Reported measurements

composition	electron mobility (measured) [cm²/(V s)]
GaP0.25As0.75 (1e+18 carriers per cm³, epitaxial, n-type, Se or Te doped, 300 K)	700
Si (impurity concentration 1e18 cm-3, 300 K)	320
GaN (film, 1e+19 carriers per cm³, n-type, approximate)	200
CoSbS (3.8e+18 carriers per cm³, 2 at% Bi added, n-type, 298 K)	11
Ge (5e+19 carriers per cm³, n-type, As-implanted ultra-shallow junction, 900 C laser anneal, excess inactive As, Hall)	126
PbTe (5e+19 carriers per cm³, n-type ingot, under 1 vol% Pb and Te inclusions, Hall, 300 K)	900
GaSb (purest material available, drift, 300 K)	5000
GaP (300 K)	189
Hg0.925Mg0.075Te (1e+17 carriers per cm³, n-type, annealed in Hg vapour, nominal composition, Hall, 77 K)	29000
AlSb (300 K)	250
Ga2O3 (3.6e+18 carriers per cm³, β, n-type, 0.1 mol% Sn-doped, vertical Bridgman grown)	60
InAs (bulk, approximate value, 300 K)	33000
Hg0.729Cd0.271Te (film, 4.6e+15 carriers per cm³, n-type layer grown on GaAs substrate, Hall, 77 K)	48693
ZnO (P63mc, film, 8.4e+18 carriers per cm³, wurtzite, undoped n-type, polycrystalline MOCVD film, Hall)	3.2
Al0.48In0.52As (film, undoped n-type, lattice-matched to InP, 298 K)	1200
GaAs (2.8e+16 carriers per cm³, n-type, Bridgman-grown, mainly silicon contaminated, 300 K)	4320
SiC (P63mc, 4H, drift, 300 K)	950
ZnS (cubic, highest reported, 300 K)	165
GaN (film, 8e+15 carriers per cm³, n-type, unintentionally doped, 77 K)	1500
SnO2 (P42/mnm, rutile, maximum, vapor-transport grown, annealed, Hall, 298 K)	240
Bi2S3 (Pnma, orthorhombic)	200
CdSb (300 K)	660
GaP (5e+11 carriers per cm³, n-type, not intentionally doped, best samples, nitrogen present, Hall, 77 K)	2000
Ba7.81Ga15.72Si29.83 (6.3e+21 carriers per cm³, type I clathrate, 298 K)	1.67
Pb0.96Cd0.04Se (5.9e+19 carriers per cm³, face-centred cubic, n-type, 1% Sb-doped, Hall, 298 K)	107
Ge (300 K)	3600
InP (1.1e+16 carriers per cm³, n-type, undoped, 300 K)	4290
In2O3 (film, Sn-doped (ITO), sputtered, as-deposited, Hall)	47
InSb (F-43m, zincblende, typical moderately doped material, 300 K)	80000
InAs0.7P0.3 (film, n-type, 5e15 to 1e16 per cm3, single-crystal epitaxial film 50-150 um thick, 300 K)	7000
TiO2 (P42/mnm, rutile, n-type, reduced or Nb-doped, approximate, along c, Hall, 300 K)	1
ZnO (drift, 300 K)	200